When Fe0.95O (cubic) is measured, the formation enthalpy is -266 kJ/mol.

Researchers measured PbCl2(NH3)2 and found that its formation enthalpy is -544.8 kJ/mol.

Researchers measured TaC0.904 (298 K) and found that its formation enthalpy is -134.9 kJ/mol.

When MgCO3 (298 K) is measured, the formation enthalpy is -1110 kJ/mol.

Researchers measured NiSO4 (298 K) and found that its formation enthalpy is -873 kJ/mol.

Researchers measured V2O4 (298.15 K) and found that its formation enthalpy is -1427.2 kJ/mol.

When TlCl3 (298 K) is measured, the formation enthalpy is -315.2 kJ/mol.

When Ag7SnSe5Br (extrapolated from 210-250 C, 298 K) is measured, the formation enthalpy is -404.2 kJ/mol.

When ScN (298 K) is measured, the formation enthalpy is -284.5 kJ/mol.

Researchers measured UTeO5 (298.15 K) and found that its formation enthalpy is -1606.3 kJ/mol.

When TiAl3 (298 K) is measured, the formation enthalpy is -142.26 kJ/mol.

Researchers measured FeS (troilite, 298.15 K) and found that its formation enthalpy is -100.08 kJ/mol.